Measured properties

Researchers measured V (bcc) and found that its vacancy migration energy is 0.5 eV. When Au (mono-vacancy) is measured, the vacancy migration energy is 0.89 eV. Researchers measured Ag (Fm-3m, fcc, diffusion activation energy minus positron vacancy formation energy) and found that its vacancy migration energy is 0.6 eV. Researchers measured PbF2 (Fm-3m, fluorite, anion vacancy, well below Tc, for F) and found that its vacancy migration energy is 0.2 eV.